| Material | Eg (eV) |
|---|---|
| RbSmGeSe₄ | 2.2 |
| Sn₄As₃ | 0 |